Laboratory data

## Co3S4 (Fd-3m, linnaeite, calculated from X-ray cell)
Measured results
density: 4.88 g/cm³

## KBrO3 (R3m, trigonal)
Measured results
density: 3.25 g/cm³

## (NH4)3ZrF7 (Fm-3m)
Measured results
density: 2.2 g/cm³

## HgIn2Te4 (I-4, defect chalcopyrite, structure assignment marked uncertain)
Measured results
density: 6.3 g/cm³

## SiO1.9 (amorphous, film, plasma deposited at 200 C)
Measured results
density: 2.3 g/cm³

## ScVTe2O8 (P21/c, calculated from unit cell)
Measured results
density: 4.742 g/cm³

## Pr3Br(SiS4)2 (X-ray density)
Measured results
density: 4.168 g/cm³

## Mg6B4O10(SO4)2(H2O)9 (sulfoborite)
Measured results
density: 2.38 g/cm³

## TeO2
Measured results
density: 5.9 g/cm³

## Dy (293 K)
Measured results
density: 8.6 g/cm³

## Ca5(PO4)3(OH) (hydroxyapatite, X-ray density from unit cell)
Measured results
density: 3.16 g/cm³

## Ho
Measured results
density: 8.764 g/cm³

## Fe2O3 (R-3c, hematite (α), theoretical (X-ray) density)
Measured results
density: 5.26 g/cm³

## UAl3
Measured results
density: 6.72 g/cm³

## Mg1.64Fe1.36(PO4)2(OH)0.15(H2O)7.85 (C2/m, baricite)
Measured results
density: 2.42 g/cm³

## LiAlSi2O6 (spodumene, natural gem, specific gravity)
Measured results
density: 3.2 g/cm³